By experiment, one obtains for Rh17S15 (Pm-3m, miassite, calorimetric) a Debye temperature of 456 K.